Measured properties

composition, source, refractive index
Bi12SiO20 (at 633 nm), experimental, 2.55
"K2Co(SO4)2(H2O)6 (at 589 nm, Tutton's salt, least principal value)", experimental, 1.4807